Values from experiment

Q: What unit cell has been measured for KIrCl5NO(H2O)?
A: a = 22.416 Å, b = 6.935 Å, c = 6.069 Å.

Q: What unit cell has been measured for LiAlSi2O6(H2O) (bikitaite, triclinic)?
A: a = 8.606 Å, b = 4.953 Å, c = 7.599 Å.

Task: give the experimental result for Ba3Pt2O7 (P-62c, hexagonal).
Answer: unit cell a = 10.108 Å, c = 8.638 Å

Task: give the experimental result for BaBiO3 (pseudocubic perovskite subcell).
Answer: unit cell a = 4.34 Å, c = 4.32 Å